Reported measurements

Pb(SCN)2 (given as specific gravity) was studied experimentally, and its density equals 3.82 g/cm³.

ErSi2 was studied experimentally, and its density equals 7.31 g/cm³.

PbBi4S7 (monoclinic, calculated from lattice parameters, composition approximate) was studied experimentally, and its density equals 6.74 g/cm³.

MnWO4 (huebnerite, mineral, from specific gravity) was studied experimentally, and its density equals 7.2 g/cm³.